formula	bond length (measured) [Å]
Al2SiO5 (kyanite, mean over the six bonds of site Al1, for Al-O)	1.902
SnS2 (P-3m1, CdI2 type, for Sn-S)	2.56
CsF (Fm-3m, rock salt, for Cs-F, 298 K)	3.005
SbSBr (Pnma, BiSCl type, for Sb-Br)	2.94
CsBr (for Cs-Br)	3.712
Cs2As2F8O2 (bridging O, for As-O)	1.79
Cd2Re2O7 (mean cation-oxygen distance, for Re-O)	1.93
CuCl (F-43m, zincblende, for Cu-Cl, 298 K)	2.34
Zn(OH)Cl (Pbca, β, shortest of several distances, for Zn-O)	2.01
HgI2 (red, for Hg-I)	2.78
NH4I3 (shorter bond of asymmetric I3- anion, for I-I)	2.82
Mg(N3)2(H2O)6 (Fmmm, within azide anion, for N-N)	1.17